Task: give the experimental result for Fe3O4 (polycrystal, 298 K).
Answer: saturation magnetostriction 40 10⁻⁶

Task: give the experimental result for Ni (polycrystal, longitudinal, average of several determinations).
Answer: saturation magnetostriction -33 10⁻⁶

Task: give the experimental result for Fe81Al19 (polycrystal, as-cast).
Answer: saturation magnetostriction 44 10⁻⁶

Task: give the experimental result for Fe0.512Ni0.488 (along [111]).
Answer: saturation magnetostriction 31 10⁻⁶

Q: What saturation magnetostriction has been measured for Fe2O3 (maghemite (γ))?
A: -8.9 10⁻⁶.

Q: What saturation magnetostriction has been measured for RbMnF3 (antiferromagnetic state, along [100], 4.2 K)?
A: 3 10⁻⁶.

Task: give the experimental result for Ni3Fe (Pm-3m, ordered Cu3Au type, atomically ordered, along [111], 298 K).
Answer: saturation magnetostriction 12 10⁻⁶

Q: What saturation magnetostriction has been measured for Ni (300 K)?
A: -35 10⁻⁶.

Task: give the experimental result for Fe0.513Co0.487 (polycrystal).
Answer: saturation magnetostriction 70 10⁻⁶

Q: What saturation magnetostriction has been measured for Yb3Fe5O12 (along [100], 298 K)?
A: 1 10⁻⁶.

Q: What saturation magnetostriction has been measured for Fe0.933Si0.067 (polycrystal, Fe-3.5 wt.% Si)?
A: 6.8 10⁻⁶.

Q: What saturation magnetostriction has been measured for Fe3O4 (along [111], 298 K)?
A: 80 10⁻⁶.

Task: give the experimental result for Co0.8Fe2.2O4 (spinel, along [100], 293 K).
Answer: saturation magnetostriction -590 10⁻⁶

Q: What saturation magnetostriction has been measured for Ni (contraction parallel to field, at saturation, 300 K)?
A: -36 10⁻⁶.

Q: What saturation magnetostriction has been measured for Fe3Ga (Im-3m, A2, 24-25 at% Ga, at 4 kOe, along [100])?
A: 140 10⁻⁶.

Task: give the experimental result for Fe83Ga17 (polycrystal, <001>-textured rod, along rod axis, annealed and air cooled, no prestress).
Answer: saturation magnetostriction 257 10⁻⁶

Q: What saturation magnetostriction has been measured for NiFe2O4 (spinel)?
A: -17 10⁻⁶.

Task: give the experimental result for (CoO)0.44(Fe2O3)0.56 (polycrystal, 298 K).
Answer: saturation magnetostriction -110 10⁻⁶

Task: give the experimental result for Tb3Fe5O12 (polycrystal, at 5 kOe, 100 K).
Answer: saturation magnetostriction 240 10⁻⁶

Task: give the experimental result for CoFe2O4 (Fd-3m, spinel, along [100], 298 K).
Answer: saturation magnetostriction -650 10⁻⁶

Task: give the experimental result for Li0.5Fe2.5O4 (along [111]).
Answer: saturation magnetostriction 4 10⁻⁶

Task: give the experimental result for Co0.1Ni0.9Fe2O4 (spinel, along [100]).
Answer: saturation magnetostriction -109 10⁻⁶

Q: What saturation magnetostriction has been measured for Fe72.5Ga27.5 (polycrystal, directionally grown, near [100] texture)?
A: 271 10⁻⁶.

Task: give the experimental result for Ni70Co30.
Answer: saturation magnetostriction -16 10⁻⁶

Task: give the experimental result for Ni (along [100]).
Answer: saturation magnetostriction -66 10⁻⁶

Q: What saturation magnetostriction has been measured for (CoO)0.35(Fe2O3)0.65 (polycrystal, 298 K)?
A: -60 10⁻⁶.

Q: What saturation magnetostriction has been measured for Fe (cubic, along [111])?
A: -21 10⁻⁶.

Q: What saturation magnetostriction has been measured for Ho3Fe5O12 (garnet, along [111], 298 K)?
A: -3.4 10⁻⁶.

Task: give the experimental result for Ni95Fe5.
Answer: saturation magnetostriction -35 10⁻⁶

Task: give the experimental result for FeNi3 (along [100]).
Answer: saturation magnetostriction 13 10⁻⁶

Q: What saturation magnetostriction has been measured for Fe (bcc, along [100], 298 K)?
A: 21 10⁻⁶.

Task: give the experimental result for Fe0.938Si0.062 (3.2 wt% Si, grain-oriented alloy, along [111]).
Answer: saturation magnetostriction -4 10⁻⁶